How wide is the forbidden gap in Na4MgGe2Se6? It's about 2.53 eV. Nd2Se3 exhibits a forbidden gap of 1.6 eV.